Values from experiment

composition & method & heat capacity [cal/(mol K)] \\
\hline
KI & experiment & 12.6 \\
Hf (contains 2.8% Zr, 298.15 K) & experiment & 6.15 \\
Pb3O4 (298 K) & experiment & 36.989 \\
CuFeS2 (292 to 321 K) & experiment & 24 \\
Ba(ClO3)2(H2O)1 (289 to 320 K) & experiment & 51 \\
Zn2SiO4 (298.15 K) & experiment & 29.48 \\
HgI2 (α) & experiment & 18.5 \\
VI3 (298 K) & experiment & 23.84 \\
Al (mean over the temperature range, 290 to 373 K) & experiment & 5.86 \\
Ba(IO3)2 (298 K) & experiment & 44.8 \\
Mo2C (298 K) & experiment & 14.1 \\
Th (298 K) & experiment & 6 \\
TiH1.607 (298.15 K) & experiment & 7.28 \\
Cr (298 K) & experiment & 5.577 \\
MgSiO3 (298 K) & experiment & 19.586 \\
Au (Cp, 293 K) & experiment & 6.15 \\